Measured properties

| composition | magnetic order, experimental |
|---|---|
| Ru2MnGe (Heusler) | antiferromagnetic |